Experimental results

formula & method & refractive index \\
\hline
SiO2 (amorphous, film, within transparency range) & experiment & 1.46 \\
CuGaSe2 (I-42d, at 10000 nm, chalcopyrite, along c) & experiment & 2.7014 \\
Ca4Al2O7(SiO2)(H2O)12 (at 589 nm, in the basal plane) & experiment & 1.538 \\
Ge (film, over 1000 A thick, near-IR) & experiment & 4.2 \\
FeAl2(SO4)4(H2O)22 (P2, at 589 nm, halotrichite, greatest principal value) & experiment & 1.49 \\
SrTiO3 (at 589 nm, cubic) & experiment & 2.4082 \\
NaMg2CrSi3O10 (at 589 nm, krinovite, middle principal value) & experiment & 1.725 \\
MnO(OH) (at 671 nm, manganite, lithium light, least principal value) & experiment & 2.25 \\